Laboratory data

Ti (polycrystal) | lab-measured | shear modulus 39 GPa
Mg (close-packed hexagonal) | lab-measured | shear modulus 16.7 GPa
V (0 K) | lab-measured | shear modulus 52.2 GPa
Au (approximate, depends on sample preparation) | lab-measured | shear modulus 28 GPa
Ge (isotropic aggregate from single-crystal elastic data) | lab-measured | shear modulus 54.5 GPa
Sb | lab-measured | shear modulus 29.3 GPa
Ni (approximate, depends on sample preparation) | lab-measured | shear modulus 73 GPa
SrO (Hill average of single-crystal elastic constants, 300 K) | lab-measured | shear modulus 58.7 GPa
Cr2AlC (211 MAX phase) | lab-measured | shear modulus 121 GPa
Mg2SiO4 (Fd-3m, ringwoodite, 298 K) | lab-measured | shear modulus 120 GPa
Al (apparently single-crystal C44, not polycrystal average) | lab-measured | shear modulus 28.5 GPa
B2O3 (amorphous, 553 K) | lab-measured | shear modulus 5.49 GPa
Mo (Im-3m, bcc (A2)) | lab-measured | shear modulus 125.53 GPa
MgAl2O4 (Fd-3m, spinel, sample density 3.510 g/cm3, 298 K) | lab-measured | shear modulus 101.9 GPa
LiI (Fm-3m, rock salt, Hill average of single-crystal constants, 295 K) | lab-measured | shear modulus 10.89 GPa
PbMoO4 (Hill average from single-crystal elastic constants, 298 K) | lab-measured | shear modulus 24.45 GPa
Er | lab-measured | shear modulus 29.6 GPa
Mg1.86Fe0.14SiO4 (polycrystal, olivine) | lab-measured | shear modulus 79.1 GPa
AlN | lab-measured | shear modulus 130.8 GPa
(NH4)2SO4 | lab-measured | shear modulus 8.9 GPa
Zn (maximum over crystal directions) | lab-measured | shear modulus 49 GPa
Fe0.623Ni0.377 (paramagnetic-state modulus) | lab-measured | shear modulus 72 GPa
KBr (Fm-3m, rocksalt) | lab-measured | shear modulus 8.8 GPa
Cu0.7Zn0.3 (polycrystal, brass, nominal 30% Zn, 293 K) | lab-measured | shear modulus 37.3 GPa
In | lab-measured | shear modulus 4 GPa
PbTe | lab-measured | shear modulus 22.6 GPa
Zr0.92Y0.16O2.08 (Fm-3m, fluorite, Hill average of single-crystal elastic constants, 273 K) | lab-measured | shear modulus 84.5 GPa
Fe | lab-measured | shear modulus 83.8 GPa
CuCl | lab-measured | shear modulus 8.9 GPa
TlBr (Pm-3m, CsCl type, Hill average of single-crystal constants, 300 K) | lab-measured | shear modulus 8.79 GPa
Ag (polycrystal) | lab-measured | shear modulus 29.4 GPa
CaHPO4(H2O)2 (powder, isotropic compact, extrapolated from high pressure to full density) | lab-measured | shear modulus 24 GPa